Values from experiment

Ta (Im-3m, bcc, 298 to 1773 K) | lab-measured | linear thermal expansion coefficient 7.46 10⁻⁶/K
LiNbO3 (linear term of quadratic fit about 25 C, along c, 298 K) | lab-measured | linear thermal expansion coefficient 7.5 10⁻⁶/K
Al (200 K) | lab-measured | linear thermal expansion coefficient 20.2 10⁻⁶/K
Be (polycrystal, hot pressed, 298 K) | lab-measured | linear thermal expansion coefficient 11.3 10⁻⁶/K
Au (298 to 673 K) | lab-measured | linear thermal expansion coefficient 15.2 10⁻⁶/K
InSb (provisional recommended value, 500 K) | lab-measured | linear thermal expansion coefficient 6.1 10⁻⁶/K
ThO2 (Fm-3m, fluorite, 293 to 1473 K) | lab-measured | linear thermal expansion coefficient 9.58 10⁻⁶/K
Nb (273 to 673 K) | lab-measured | linear thermal expansion coefficient 7.39 10⁻⁶/K
Cr3Si (293 to 1343 K) | lab-measured | linear thermal expansion coefficient 10.5 10⁻⁶/K
Fe (pure) | lab-measured | linear thermal expansion coefficient 12.1 10⁻⁶/K
SnO2 (ceramic, 298 to 373 K) | lab-measured | linear thermal expansion coefficient 3 10⁻⁶/K
Tb2O3 (bcc, mean) | lab-measured | linear thermal expansion coefficient 5.3 10⁻⁶/K
KAlSi3O8 (orthoclase, tensor component alpha11, Cartesian axes, b unique, along x1, 298 K) | lab-measured | linear thermal expansion coefficient 18.5 10⁻⁶/K
C (diamond, 323 K) | lab-measured | linear thermal expansion coefficient 1.286 10⁻⁶/K
CdO (305 to 1005 K) | lab-measured | linear thermal expansion coefficient 14.33 10⁻⁶/K
Co (P63/mmc, polycrystal, hcp, 600 K) | lab-measured | linear thermal expansion coefficient 15.3 10⁻⁶/K
YB2 (along c, 300 to 900 K) | lab-measured | linear thermal expansion coefficient 8.5 10⁻⁶/K
HfW1.75V0.25O7.875 (cubic, 380 to 573 K) | lab-measured | linear thermal expansion coefficient -3.7 10⁻⁶/K
InN (P63mc, wurtzite, in the basal plane) | lab-measured | linear thermal expansion coefficient 4 10⁻⁶/K
SiO2 (tridymite, mean linear coefficient, 1173 to 1773 K) | lab-measured | linear thermal expansion coefficient -4.3 10⁻⁶/K
BaAl2Si2O8 (C2/c, celsian, monoclinic, approximate) | lab-measured | linear thermal expansion coefficient 4 10⁻⁶/K
W (273 to 373 K) | lab-measured | linear thermal expansion coefficient 4.32 10⁻⁶/K
NiCr2O4 (spinel, 1073 K) | lab-measured | linear thermal expansion coefficient 7.3 10⁻⁶/K
NiSbS (ullmannite, 313 K) | lab-measured | linear thermal expansion coefficient 11.12 10⁻⁶/K